Measured properties

[lab-measured] Ir (polycrystal, pure, cast, 291 K): Young's modulus = 515 GPa
[lab-measured] Zn (polycrystal, cast block, average over directions): Young's modulus = 101 GPa
[lab-measured] U (polycrystal, γ-extruded, 298 K): Young's modulus = 205 GPa
[lab-measured] ZrSiO4 (I41/amd, zircon, approximate, 298 K): Young's modulus = 230 GPa
[lab-measured] TiN (film, 1.5 um PIRAC coating on Ti alloy, deposited 900 C 2 h): Young's modulus = 321 GPa
[lab-measured] SiC (ceramic, hot-pressed, 0% open porosity): Young's modulus = 420 GPa
[lab-measured] W (Im-3m, polycrystal, bcc, random crystal orientations): Young's modulus = 393 GPa
[lab-measured] Al (film, 30 nm thick, sputtered): Young's modulus = 60.2 GPa
[lab-measured] AlN (ceramic): Young's modulus = 343 GPa
[lab-measured] Si3N4 (ceramic, insulating substrate material): Young's modulus = 300 GPa
[lab-measured] Si (Fd-3m, diamond, along [111]): Young's modulus = 186.5 GPa
[lab-measured] Ni (fcc): Young's modulus = 193.2 GPa